Experiment gives (ZrO2)0.97(Y2O3)0.03 (ceramic, tetragonal, hot isostatically pressed 3Y-TZP) a density of 6.1 g/cm³.
Experiments find that Cu(UO2)2(SO4)2(OH)2(H2O)6 (johannite, triclinic, specific gravity of mineral) has a density of 3.32 g/cm³.
Experiments find that GaAs (zincblende, 300 K) has a density of 5.3 g/cm³.
Experiments find that BAsO4 (tetragonal, 298 K) has a density of 3.64 g/cm³.
Experiment gives Sm2Si2O7 (P41, low-temperature form) a density of 5.68 g/cm³.
Experiment gives FeSe2 (Pnnm, ferroselite, calculated from measured cell) a density of 7.139 g/cm³.
Experiment gives HfC (Fm-3m, NaCl type, theoretical density) a density of 12.7 g/cm³.
Experiment gives Sb (α (rhombohedral), 299 K) a density of 6.697 g/cm³.
Experiments find that NaH (Fm-3m, rock-salt) has a density of 1.36 g/cm³.
Experiments find that Be3Al2Si6O18 (beryl, Cr-doped hydrothermal synthetic emerald (Regency)) has a density of 2.68 g/cm³.
Experiments find that TiO2 (I41/amd, powder, anatase, 298 K) has a density of 3.8 g/cm³.
Experiment gives (NH4)4Th(SO4)4(H2O)2 a density of 2.462 g/cm³.
Experiment gives CuLa3SiSe7 (hexagonal, calculated from X-ray cell) a density of 5.836 g/cm³.
Experiments find that Fe40Ni40B20 (amorphous, 298 K) has a density of 7.72 g/cm³.
Experiment gives Al2O3 (χ) a density of 3.76 g/cm³.
Experiments find that TaP has a density of 11.143 g/cm³.